Laboratory data

Measurements on Ca3Cr2Si3O12 (Ia-3d, garnet, 299 K) yield a density of 3.8 g/cm³. Measurements on SrI2 (Pbca, SrI2-I orthorhombic) yield a density of 4.6 g/cm³. Measurements on NH3OHN5 (solid) yield a density of 1.6 g/cm³. Measurements on NiTe2 (P-3m1, directly measured) yield a density of 7.7 g/cm³. Measurements on CoSi (P213, FeSi type) yield a density of 6.7 g/cm³. Measurements on MnO2 (polianite) yield a density of 4.9 g/cm³. Measurements on Al (77 K) yield a density of 2.7 g/cm³. By experiment, one obtains for Fe2B a density of 7.3 g/cm³. By experiment, one obtains for Na2Mn5FeAl(PO4)6 (P21/c, bobfergusonite, calculated from X-ray cell, natural mineral) a density of 3.6 g/cm³. By experiment, one obtains for Rb (293 K) a density of 1.5 g/cm³. Measurements on U (orthorhombic, theoretical (X-ray) density, 298 K) yield a density of 19 g/cm³. Measurements on CsCdSmSe3 (153 K) yield a density of 5.5 g/cm³.